Reported measurements

Measurements on InSb (1.5e+18 carriers per cm³, n-type, doped with Sn by slow-neutron irradiation, unannealed, Hall) yield an electron mobility of 5000 cm²/(V s).
Measurements on Sm0.1Co4Sb12 (1.3e+20 carriers per cm³, skutterudite, nominal composition, measured void occupancy 2.6%) yield an electron mobility of 8.6 cm²/(V s).
Measurements on InGaZnO4 (amorphous, film, low-quality film (low laser fluence), annealed at 400 C, Hall) yield an electron mobility of 10 cm²/(V s).
Measurements on ZnSe (F-43m, film, 6e+14 carriers per cm³, zincblende, n-type, MOVPE-grown at 325 °C, 77 K) yield an electron mobility of 9250 cm²/(V s).
Measurements on GaAs (film, 2.9e+14 carriers per cm³, n-type, S-doped epitaxial layer, 300 K) yield an electron mobility of 8250 cm²/(V s).
Measurements on GaAs (film, undoped thick n-type film on sapphire, approximate maximum, carriers mid-10^16 cm-3) yield an electron mobility of 5000 cm²/(V s).
Measurements on InP (film, maximum reported, thin layers, 77 K) yield an electron mobility of 121000 cm²/(V s).
By experiment, one obtains for SnO2 (film, 3e+20 carriers per cm³, Sb-doped, magnetron sputtered at 400 C) an electron mobility of 10 cm²/(V s).
Measurements on ZnO (film, 7e+19 carriers per cm³, Ga-doped, n-type, sputtered, not annealed, Hall) yield an electron mobility of 1.2 cm²/(V s).
Measurements on Cu (Hall mobility, conductivity times Hall coefficient, Hall) yield an electron mobility of 32 cm²/(V s).
By experiment, one obtains for CdSe (P63mc, wurtzite) an electron mobility of 500 cm²/(V s).
By experiment, one obtains for SiC (P63mc, 6H, 600 K) an electron mobility of 70 cm²/(V s).
By experiment, one obtains for Si (approximate, impurity concentration 1e16 cm-3, 300 K) an electron mobility of 1400 cm²/(V s).
By experiment, one obtains for ZnO (film, Ga-doped, pulsed laser deposited) an electron mobility of 31 cm²/(V s).
By experiment, one obtains for In2O3 (film, 1.8e+20 carriers per cm³, H-doped, ALD at 100 C, crystallised by post-annealing at 150-200 C) an electron mobility of 138 cm²/(V s).
By experiment, one obtains for NbCoSb (polycrystal, 6.1e+21 carriers per cm³, half-Heusler, n-type, hot pressed at 1100 C, 94% dense, Hall, 298 K) an electron mobility of 3.3 cm²/(V s).